Laboratory data

GaN ((0001) face, laterally homogeneous, extrapolated to n=1, with Ag) | lab-measured | Schottky barrier for electrons 0.82 eV